Kr (solid, 4.2 K) | experimental | valence band width 2.3 eV
LaOBr (approximate value) | experimental | valence band width 4.3 eV